Measured properties

Ca3SnSi2O9 (ceramic, at microwave frequency) was studied experimentally, and its static permittivity equals 8.4.
As measured, Ag3AsS3 (proustite, constant stress, along c) is found to have a static permittivity of 22.
PbSc0.285Nb0.285Ti0.43O3 (ceramic, Mn-doped) was studied experimentally, and its static permittivity equals 2500.
As measured, TiO2 (P42/mnm, rutile, approximate value, 298 K) is found to have a static permittivity of 100.
GaN was studied experimentally, and its static permittivity equals 9.3.
As measured, Zr0.513Hf0.487TiO4 (ceramic, at 8.5 GHz) is found to have a static permittivity of 41.1.
Al2O3 (ceramic, purity >96%, 1 MHz and below) was studied experimentally, and its static permittivity equals 9.4.
As measured, GaP is found to have a static permittivity of 10.7.
As measured, ZnTe (zincblende) is found to have a static permittivity of 10.4.
As measured, MgCo2(VO4)2 (ceramic, microwave frequency, sintered at 900 C) is found to have a static permittivity of 9.5.
C (Fd-3m, diamond, type IIa, at 1.6 MHz, 299 K) was studied experimentally, and its static permittivity equals 5.68.
C (Fd-3m, film, diamond, CVD film) was studied experimentally, and its static permittivity equals 5.5.
As measured, SrTiO3 (film, MOCVD film, Ru electrodes) is found to have a static permittivity of 100.
As measured, AlN (ceramic, at MHz frequency) is found to have a static permittivity of 8.8.
As measured, LaBi4Ti3FeO15 (298 K) is found to have a static permittivity of 225.
Mg0.4Al2.4O4 (ceramic, spinel, at microwave frequency) was studied experimentally, and its static permittivity equals 7.5.
As measured, BaTiO3 (poled uniaxially, along poling axis, along c, 298 K) is found to have a static permittivity of 1700.
As measured, LaGaO3 (orthorhombic perovskite) is found to have a static permittivity of 25.
As measured, KSCN (at 2 MHz, 298 K) is found to have a static permittivity of 7.9.
Mn2SiO4 (ceramic, microwave frequency, sintered in N2) was studied experimentally, and its static permittivity equals 8.5.
As measured, NaCl (ceramic, microwave frequency, cold sintered at 120 C, density 2.1 g/cm3) is found to have a static permittivity of 5.22.
As measured, Bi0.98Sr0.02Fe0.98Mn0.02O3 (film, distorted rhombohedral perovskite, at 100 kHz, annealed at 500 C) is found to have a static permittivity of 191.
PrBa2HfO5.5 (Fm-3m, at 1 MHz) was studied experimentally, and its static permittivity equals 24.5.
As measured, Ba3Zn0.3Co0.7NbTaO9 (ceramic, perovskite, microwave frequency, over 95.5% dense) is found to have a static permittivity of 33.71.
As measured, NaNO2 (orthorhombic, eps22, clamped, along b) is found to have a static permittivity of 5.2.
As measured, Pb3Fe2WO9 (ceramic, approximate, 298 K) is found to have a static permittivity of 2000.
CeO2 (Fm-3m, C1) was studied experimentally, and its static permittivity equals 26.
As measured, CaCl2 (deformed rutile) is found to have a static permittivity of 10.5.
As measured, Ca0.2Li0.4Nd0.4TiO3 (ceramic, at microwave frequencies) is found to have a static permittivity of 110.
Bi0.425Na0.425Ba0.15Ti0.97Mn0.01Nb0.02O3 (ceramic) was studied experimentally, and its static permittivity equals 500.
As measured, TiO2 (ceramic, at 60 Hz, typical value) is found to have a static permittivity of 90.
As measured, Mg4TaNb0.975V0.025O9 (ceramic, ordered corundum-type, at microwave frequencies) is found to have a static permittivity of 12.